{"formula": "UPt3 (hexagonal, from lattice parameters)", "source": "lab-measured", "density [g/cm³]": 19.4}
{"formula": "CuFe2O4", "source": "lab-measured", "density [g/cm³]": 5.41}